WC (α, hexagonal, 298 to 1273 K) by measurement -> linear thermal expansion coefficient 5.2 10⁻⁶/K
MgTi1.6Zr0.4O5 (pseudobrookite, Cmcm setting, along c, 293 to 1293 K) by measurement -> linear thermal expansion coefficient 16.2 10⁻⁶/K
V3N (porosity 10%, 293 to 1373 K) by measurement -> linear thermal expansion coefficient 8.1 10⁻⁶/K
SrHfO3 (polycrystal, perovskite, 300 to 1200 K) by measurement -> linear thermal expansion coefficient 11.3 10⁻⁶/K
Ta2O5 (300 K) by measurement -> linear thermal expansion coefficient 0.21 10⁻⁶/K
SiC (ceramic, mean up to the stated temperature) by measurement -> linear thermal expansion coefficient 5.9 10⁻⁶/K
Mg2Si (200 K) by measurement -> linear thermal expansion coefficient 12.31 10⁻⁶/K
PbWO4 (I41/a, PbWO4-I, scheelite type, in the basal plane, 100 to 200 K) by measurement -> linear thermal expansion coefficient 9.2 10⁻⁶/K